Measured properties

Measurements on BaTiO3 (at 1 kHz) yield a static permittivity of 2082.4.
Measurements on V2O5 yield a static permittivity of 14.
By experiment, one obtains for LiNbO3 (unclamped, congruent, doped 0.625 mol% ZrO2, in the basal plane, 298 K) a static permittivity of 82.
By experiment, one obtains for NiCu2Nb2O8 (ceramic, at microwave frequency) a static permittivity of 12.8.
By experiment, one obtains for Sb2Te3 (R-3m, trigonal, in the basal plane) a static permittivity of 168.
Measurements on BaTiO3 (ceramic, poled, parallel to poling axis, unclamped, typical value) yield a static permittivity of 1700.
Measurements on Ba0.4Sr0.6TiO3 (ceramic, at microwave frequency) yield a static permittivity of 672.
Measurements on LiTaO3 (along a) yield a static permittivity of 53.5.
By experiment, one obtains for PbTi0.4116Zr0.5684Cd0.01W0.01O3 (ceramic, poled, along poling axis, constant stress) a static permittivity of 620.
Measurements on BaTiO3 (tetragonal 4mm, unclamped (constant stress), in the basal plane) yield a static permittivity of 2920.
Measurements on K0.67Ba0.33Ga1.33Ge2.67O8 (P21/c, ceramic, P21/a, at ~13 GHz, 98% dense) yield a static permittivity of 6.
By experiment, one obtains for SiO2 (quartz, unclamped, in the basal plane) a static permittivity of 4.52.
By experiment, one obtains for Bi2Zn0.6667Ta1.3333O7 (ceramic, at microwave frequency) a static permittivity of 66.3.
Measurements on Ba4(Nd0.82Bi0.18)9.333Ti18O54 (ceramic, at 4 GHz) yield a static permittivity of 102.6.
Measurements on K0.44Na0.52Li0.04Nb0.86Ta0.10Sb0.04O3 (ceramic, <100> oriented ceramic) yield a static permittivity of 1570.
By experiment, one obtains for Y2O3 (hundreds of MHz to tens of GHz) a static permittivity of 11.8.